CrB2 (ceramic, listed at 20 C, 293 K) was studied experimentally, and its linear thermal expansion coefficient equals 7.5 10⁻⁶/K. As measured, CsI (Pm-3m, CsCl type, Tl-doped) is found to have a linear thermal expansion coefficient of 54 10⁻⁶/K. AlN (ceramic, hot-pressed, 298 to 1623 K) was studied experimentally, and its linear thermal expansion coefficient equals 6.09 10⁻⁶/K. Os (hexagonal, along c, 298 K) was studied experimentally, and its linear thermal expansion coefficient equals 5.75 10⁻⁶/K.